{"formula": "ZnTe (approximate value)", "source": "experimental", "exciton binding energy [meV]": 12}
{"formula": "GaAs", "source": "experimental", "exciton binding energy [meV]": 4.21}
{"formula": "ZnO (film, A exciton, epitaxial on sapphire, 295 K)", "source": "experimental", "exciton binding energy [meV]": 63.1}
{"formula": "TlBr (Pm-3m, CsCl structure, direct X6+ x X6- exciton, 1s, transverse-valley state (peak 1A), 4.2 K)", "source": "experimental", "exciton binding energy [meV]": 11.1}
{"formula": "GaN (P63mc, wurtzite, A exciton)", "source": "experimental", "exciton binding energy [meV]": 26}
{"formula": "Cu2O (1s state, includes central-cell effect)", "source": "experimental", "exciton binding energy [meV]": 133}
{"formula": "TlCl (Pm-3m, CsCl structure, direct X6+ x X6- exciton, 1s, psi_0 state, 4.2 K)", "source": "experimental", "exciton binding energy [meV]": 16.6}
{"formula": "CuGaSe2 (from n=1 and n=2 free exciton lines, 4.2 K)", "source": "experimental", "exciton binding energy [meV]": 9.5}
{"formula": "CuAlS2", "source": "experimental", "exciton binding energy [meV]": 70}
{"formula": "Ge (Fd-3m, diamond)", "source": "experimental", "exciton binding energy [meV]": 4.1}
{"formula": "TiO2 (P42/mnm, rutile)", "source": "experimental", "exciton binding energy [meV]": 6}
{"formula": "ZnO (P63mc, wurtzite, direct, B exciton)", "source": "experimental", "exciton binding energy [meV]": 50.4}